{"formula": "KCN (for C-N)", "source": "experimental", "bond length [Å]": 1.16}